Experimental results

- VSi2 (polycrystal, 573 K): thermal conductivity (experimental) 0.251 W/(cm K)
- P (white (alpha, bcc), recommended value, 300 K): thermal conductivity (experimental) 0.00235 W/(cm K)
- Te (hexagonal, along c, 298 K): thermal conductivity (experimental) 0.0338 W/(cm K)
- InAs (undoped or lightly doped, 298 K): thermal conductivity (experimental) 0.27 W/(cm K)
- C (graphite, along c, 1000 K): thermal conductivity (experimental) 0.03 W/(cm K)
- MgO (1473.2 K): thermal conductivity (experimental) 0.0601 W/(cm K)
- Tc (P63/mmc, hcp, 300 K): thermal conductivity (experimental) 0.51 W/(cm K)
- Cr (700 K): thermal conductivity (experimental) 0.757 W/(cm K)
- Mn (cubic, 300 K): thermal conductivity (experimental) 0.08 W/(cm K)
- ThO2 (ceramic, sintered, density 9.525 g/cm3, not porosity-corrected, 393 K): thermal conductivity (experimental) 0.0958 W/(cm K)
- Cu (373 K): thermal conductivity (experimental) 3.6 W/(cm K)
- GaSb (F-43m, zincblende): thermal conductivity (experimental) 0.4 W/(cm K)
- H2O (P63/mmc, ice Ih, 173 K): thermal conductivity (experimental) 0.037 W/(cm K)
- W (residual resistivity ratio 100, 200 K): thermal conductivity (experimental) 1.89 W/(cm K)
- Zn (298 K): thermal conductivity (experimental) 1.3 W/(cm K)
- BeO (ceramic, 99% purity, 99% of theoretical density): thermal conductivity (experimental) 3.1 W/(cm K)
- SiC (P63mc, 6H, in the basal plane, 298 K): thermal conductivity (experimental) 4.9 W/(cm K)
- InAs (lattice part, optimally doped, 900 K): thermal conductivity (experimental) 0.07 W/(cm K)
- Zn (distorted hcp, 298 K): thermal conductivity (experimental) 1.13 W/(cm K)
- SiC (β (cubic)): thermal conductivity (experimental) 5 W/(cm K)
- Sn (purity at least 99.9%, 7 K): thermal conductivity (experimental) 52 W/(cm K)
- Al2O3 (sapphire): thermal conductivity (experimental) 0.439 W/(cm K)
- KH2AsO4 (tetragonal, along c, 122.2 K): thermal conductivity (experimental) 0.0162 W/(cm K)
- SiC (ceramic, pressureless sintered): thermal conductivity (experimental) 0.43 W/(cm K)
- BN (ceramic, hexagonal, hot-pressed, 293 K): thermal conductivity (experimental) 0.2 W/(cm K)
- Fe (purity at least 99.9%, 600 K): thermal conductivity (experimental) 0.547 W/(cm K)
- SiO2 (amorphous, film, thermal oxide, 300 K): thermal conductivity (experimental) 0.0138 W/(cm K)
- PbTe (Fm-3m, rocksalt, 298 K): thermal conductivity (experimental) 0.025 W/(cm K)
- Al (at least 99.9% pure, 700 K): thermal conductivity (experimental) 2.26 W/(cm K)
- MgAl2O4 (Fd-3m, spinel, natural ruby spinel R-54, Cr, Fe, V and Zn impurities, 82.96 K): thermal conductivity (experimental) 0.992 W/(cm K)
- U (Cmcm, A20, 273 K): thermal conductivity (experimental) 0.24 W/(cm K)
- SiC (ceramic, pressureless sintered with aids, density 3.13 g/cm3): thermal conductivity (experimental) 0.6 W/(cm K)